Values from experiment

[experimental] Ag3CuS2 (polycrystal, below 110 K structural transition, sample with some pores, 100 K): thermal conductivity = 0.3 W/(m K)
[experimental] Al2O3 (commercial packaging insulator): thermal conductivity = 24 W/(m K)
[experimental] LiH (solid): thermal conductivity = 10.54 W/(m K)
[experimental] AlN (ceramic, commercial sintered substrate plate): thermal conductivity = 180 W/(m K)
[experimental] BeO (ceramic, 98% BeO, 298 K): thermal conductivity = 205 W/(m K)
[experimental] Al2O3 (hexagonal, 1473 K): thermal conductivity = 5.27 W/(m K)
[experimental] Ni (fcc): thermal conductivity = 90.9 W/(m K)
[experimental] AlN (ceramic, commercial substrate grade AN242): thermal conductivity = 150 W/(m K)